Values from experiment

Experiments find that Ni74Al16Fe10 (Pm-3m, powder, L1_2 (γ'), ball-milled then reordered by annealing) has a Curie temperature of 570 K.